Reported measurements

| formula | core-level binding energy [eV], measured |
|---|---|
| Si (2p3/2, for Si) | 99 |
| Ti3SiC2 (1s, for C) | 281.8 |
| TiO2 (film, 2p3/2, component in anodic oxide coating on Ti-Ag, for Ti) | 458.4 |
| Ni(OH)2 (2p3/2, for Ni) | 855.9 |
| ZnO (P63mc, film, wurtzite, 1s, lattice oxygen component, approximate, Ga-doped film, for O) | 530 |
| CuSbS2 (chalcostibite, 2p3/2, first S site doublet (S1), thermally treated sample, after surface cleaning, for S) | 161.33 |
| Sc (2p3/2, relative to vacuum level (work function added), for Sc) | 402.15 |
| Ir(NH3)5Cl3 (4f7/2, for Ir) | 63.9 |
| Cu2ZnSnS4 (film, 2p3/2; electrodeposited and sulfurised, for Zn) | 1022.3 |
| (Al0.50Ga0.50)2O3 (film, Ga 2p3/2, for Ga) | 1118.1 |
| GaN (film, (000-1) face, 3d, relative to Fermi level, Mg-doped p-type, as-grown untreated N-polar surface with band bending, possibly oxide-covered, for Ga) | 21 |
| Zn (3p3/2, for Zn) | 88.5 |
| SiO2 (film, Si 2p, component for 180° angle, film on Si beyond 40 Å, for Si) | 102.55 |
| Mn2SiO4 (O 1s, non-bridging oxygen, orthosilicate composition, for O) | 530.7 |
| Pb(IO4)2 (4f7/2, for Pb) | 138.2 |
| Pb (Pb 4f7/2, for Pb) | 136.8 |
| V2O5 (2p3/2, for V) | 517.4 |
| CsBr (4s1/2, for Cs) | 229.4 |
| Sb2O3 (3d5/2, for Sb) | 530.3 |
| Cr (2p3/2 (L3), for Cr) | 574 |
| Nb (3d3/2, for Nb) | 205 |
| WS2 (powder, W 4f5/2, C 1s at 284.6 eV, for W) | 34.5 |
| Pb0.98Ga0.02Te0.94Se0.06 (polycrystal, 3d5/2, for Se) | 53.7 |
| Pd (3p3/2, for Pd) | 532 |